Values from experiment

composition, source, unit cell
"CdSnAs2 (I-42d, chalcopyrite)", measured, "a = 6.094 Å, c = 11.918 Å"
"NaCa2Al4(CO3)4(OH)8Cl (P4/nmm, tunisite)", measured, "a = 11.22 Å, c = 6.582 Å"
"Be13U (Fm-3c, D2_3)", measured, a = 10.249 Å
"Ag5Pb14Sb21S48 (fizelyite, monoclinic)", measured, "a = 19.277 Å, b = 13.235 Å, c = 8.723 Å"
"U0.5Th0.5O2 (Fm-3m, fluorite)", measured, a = 5.524 Å
ZnMn3O7(H2O)3 (chalcophanite), measured, "a = 7.54 Å, b = 7.54 Å, c = 8.22 Å"
"PuPt2 (Fd-3m, MgCu2 type)", measured, a = 7.631 Å
"Ni50Mn35In15 (Fm-3m, L2_1 austenite)", measured, a = 5.998 Å